{"formula": "Zn", "source": "experimental", "superconducting temperature [K]": 0.85}
{"formula": "EuBa2Cu3O7 (approximate, before vacuum heat treatment)", "source": "experimental", "superconducting temperature [K]": 93}
{"formula": "Au5Ba", "source": "experimental", "superconducting temperature [K]": 0.7}
{"formula": "Hg2Na (P6/mmm, AlB2 type)", "source": "experimental", "superconducting temperature [K]": 1.62}
{"formula": "Ta", "source": "experimental", "superconducting temperature [K]": 4.27}
{"formula": "Mo30Re70 (amorphous)", "source": "experimental", "superconducting temperature [K]": 8.39}
{"formula": "VN (cubic)", "source": "experimental", "superconducting temperature [K]": 8.3}
{"formula": "HgBa2CuO4 (P4/mmm, nominal oxygen content)", "source": "experimental", "superconducting temperature [K]": 94}